Some typical values of the band gap are 0 eV for LaGa₂ and 4.6 eV for La₃SnGa₅O₁₄.